BaFe4Sb12
Gap: 0 eV

LaFe4As12
Gap: 0 eV

iron disilicide (FeSi2)
Gap: 0.85 eV

CaCsFe4As4
Gap: 0 eV